[measured] V57Nb18Si25 (Pm-3n, Cr3Si type, solid solution saturated at 800 C): microindentation hardness = 1500 kgf/mm²
[measured] Sn (β, cast, high purity): microindentation hardness = 3.9 kgf/mm²
[measured] ThB76: microindentation hardness = 2310 kgf/mm²
[measured] Mg2Si (573 K): microindentation hardness = 320 kgf/mm²
[measured] Au2Pb: microindentation hardness = 322 kgf/mm²
[measured] Ti2S3: microindentation hardness = 200 kgf/mm²
[measured] Ti: microindentation hardness = 160 kgf/mm²
[measured] ZrO2: microindentation hardness = 1150 kgf/mm²
[measured] Ni2Si (293 K): microindentation hardness = 450 kgf/mm²
[measured] W5Si3 (T1 tetragonal, 100 g load): microindentation hardness = 770 kgf/mm²
[measured] NiSbS (ullmannite, natural mineral, mean value): microindentation hardness = 525 kgf/mm²
[measured] FeZn7 (δ1, 20 g load, layer in galvanised coating): microindentation hardness = 454 kgf/mm²
[measured] NbC0.49 (hexagonal, load 50 g): microindentation hardness = 2060 kgf/mm²
[measured] LuB2C2: microindentation hardness = 1550 kgf/mm²
[measured] Si (silicon grains in cast Cu-Si alloy): microindentation hardness = 1000 kgf/mm²
[measured] (Al2O3)4(H2O) (akdalaite): microindentation hardness = 1085 kgf/mm²
[measured] VC (polycrystal, load 80-100 g, 10 s; hot-pressed and annealed): microindentation hardness = 2190 kgf/mm²
[measured] CrB2 (load 50 g): microindentation hardness = 2100 kgf/mm²
[measured] Nb0.95Ta0.05C (carbide phase in cemented carbide, nominal composition): microindentation hardness = 1900 kgf/mm²
[measured] MoSi2 (I4/mmm, ceramic, C11b, 100 g load, hot-pressed): microindentation hardness = 1290 kgf/mm²
[measured] HfC0.99 (Fm-3m, B1): microindentation hardness = 2700 kgf/mm²
[measured] TiSi (Pnma, FeB type, 100 g load): microindentation hardness = 1039 kgf/mm²
[measured] V3B2 (P4/mbm, D5a, U3Si2 type, approximate, 50 g load): microindentation hardness = 2200 kgf/mm²
[measured] Ge: microindentation hardness = 800 kgf/mm²
[measured] TiB2 (cylinder, a-axis, along [0001]): microindentation hardness = 2650 kgf/mm²
[measured] OsB2: microindentation hardness = 2899 kgf/mm²
[measured] GeSe4 (amorphous): microindentation hardness = 147 kgf/mm²
[measured] NaCl (Fm-3m, halite): microindentation hardness = 35 kgf/mm²
[measured] Al6Si2O13 (Pbam, mullite): microindentation hardness = 1500 kgf/mm²
[measured] Cr3C2 (load 50 g): microindentation hardness = 1350 kgf/mm²
[measured] C (Fd-3m, diamond): microindentation hardness = 10000 kgf/mm²
[measured] YbB6 (100 g load): microindentation hardness = 2660 kgf/mm²